Reported measurements

Experiments find that Na2.9Ca0.8K0.2Al3.7Si8.3O24.2Cl0.7(CO3)0.2 (P42/n, marialite (scapolite), from X-ray cell) has a density of 2.599 g/cm³.
Experiment gives TiN (theoretical density) a density of 5.43 g/cm³.
Experiments find that Zr (given as specific gravity) has a density of 6.45 g/cm³.
Experiment gives MgCrO4(H2O)7 (orthorhombic) a density of 1.695 g/cm³.
Experiment gives Bi2Te3 (R-3m, tetradymite, 293 K) a density of 7.82 g/cm³.
Experiments find that Fe2O3 (298 K) has a density of 5.2 g/cm³.
Experiment gives MoSi2 (β, CrSi2 type) a density of 6.32 g/cm³.
Experiment gives CuO (298 K) a density of 6.45 g/cm³.
Experiment gives Y6Si2.5S14 (hexagonal) a density of 3.73 g/cm³.
Experiment gives CoSO4H2O (C2/c) a density of 3.075 g/cm³.
Experiment gives Al2SiO5 (Pnnm, andalusite, specific gravity of mineral) a density of 3.15 g/cm³.
Experiment gives NH4Nd(SO4)2(H2O)4 (298 K) a density of 2.59 g/cm³.
Experiment gives ZnSO4(H2O)7 (goslarite) a density of 1.96 g/cm³.
Experiments find that Cs7In3NbAs5 (triclinic, calculated from unit cell) has a density of 4.642 g/cm³.
Experiment gives Sm2Mo7O24(H2O)8 a density of 3.553 g/cm³.
Experiment gives AgFe2S3 (sternbergite) a density of 4.22 g/cm³.
Experiments find that (NPF2)3 (Pnma, orthorhombic) has a density of 2.26 g/cm³.
Experiments find that CaHI (P4/nmm, PbClF type, 298 K) has a density of 3.65 g/cm³.
Experiment gives AgCrO2 (R-3m, delafossite type) a density of 6.63 g/cm³.
Experiments find that Bi2Se3 (rhombohedral, 293 K) has a density of 7.66 g/cm³.
Experiment gives Zr3Al3C5 (ceramic) a density of 5.02 g/cm³.
Experiments find that Si2Te3 (P31c, hexagonal) has a density of 4.5 g/cm³.
Experiment gives K2Ba(CrO4)2 (hexagonal, 298 K) a density of 3.63 g/cm³.
Experiments find that Cu0.53Pd0.47 has a density of 10.4 g/cm³.